Values from experiment

By experiment, one obtains for Ti (sublimation enthalpy at 298 K, 298 K) a cohesive energy of 5.1 eV per atom. By experiment, one obtains for W (tabulated as surface binding energy, taken equal to cohesive energy) a cohesive energy of 8.9 eV per atom. By experiment, one obtains for Mn (I-43m, α, 0 K) a cohesive energy of 2.98 eV per atom.